Experimental results

Experiment gives Pr0.4Dy0.6Al2 (average over both rare-earth atoms) an effective paramagnetic moment of 8.52 μB.

Experiments find that NdCuSi (P6/mmm, AlB2 type, for Nd) has an effective paramagnetic moment of 4.2 μB.

Experiments find that CoBr2 (Curie-Weiss fit above about 60 K, for Co) has an effective paramagnetic moment of 5.3 μB.

Experiment gives V2S3 (monoclinic, Curie-Weiss, for V) an effective paramagnetic moment of 2.8 μB.

Experiments find that Ce0.6Nd0.4Al2 (average over both rare earths) has an effective paramagnetic moment of 2.97 μB.

Experiments find that ReF6 (from Curie term after subtracting temperature-independent susceptibility, 14-296 K, for Re) has an effective paramagnetic moment of 0.25 μB.

Experiments find that DyPdSn (Pnma, TiNiSi type, for Dy) has an effective paramagnetic moment of 11.1 μB.

Experiment gives Er (for Er, 100 to 300 K) an effective paramagnetic moment of 9.5 μB.

Experiments find that TbCu4Ag (F-43m, polycrystal, AuBe5 type, for Tb) has an effective paramagnetic moment of 9.38 μB.

Experiment gives Rb2MoCl6 (for Mo, 298 K) an effective paramagnetic moment of 2.24 μB.

Experiment gives Zn0.999918Mn0.000082 (polycrystal, 82 ppm Mn, cold-rolled, common value above 27 ppm, for Mn) an effective paramagnetic moment of 4.28 μB.

Experiment gives Tb3Al2 (for Tb) an effective paramagnetic moment of 9.6 μB.